formula, source, unit cell
"Cs3NiF7 (P4/mbm, K3SiF7 type)", experimental, "a = 8.307 Å, c = 6.192 Å"